[measured] Al: superconducting temperature = 1.175 K
[measured] Ba2Ca2Cu3O7: superconducting temperature = 120 K
[measured] LaFePO: superconducting temperature = 7 K
[measured] Ba0.67K0.33Fe2As2: superconducting temperature = 38 K
[measured] LuNi2B2C: superconducting temperature = 16.75 K
[measured] Y2Fe3Si5 (tP40): superconducting temperature = 2.4 K
[measured] V3Ge (Pm-3n, A15, approximate value): superconducting temperature = 6 K
[measured] YBa2Cu3O6.95: superconducting temperature = 93.4 K
[measured] Pb0.5Cu0.5SrLaCuO5 (P4/mmm, ceramic, (Pb/Cu)-1201, annealed in N2 at 650 C, nominal oxygen content): superconducting temperature = 36 K
[measured] ScOs2: superconducting temperature = 4.6 K
[measured] Hf8Nb33Ta34Ti11Zr14 (bcc, zero magnetic field, resistive transition): superconducting temperature = 7.3 K
[measured] Y0.5Sc0.5Ba2Cu3O7: superconducting temperature = 90 K
[measured] Mo4.8Si3C0.6 (filled Mn5Si3 type): superconducting temperature = 7.6 K
[measured] RuSr2Gd1.4Ce0.6Cu2O10 (I4/mmm, polycrystal, Ru-1222, onset, oxygen-deficient O10-δ, nominal Ce content): superconducting temperature = 59 K
[measured] Ru (P63/mmc, A3): superconducting temperature = 0.49 K
[measured] LuC2: superconducting temperature = 3.33 K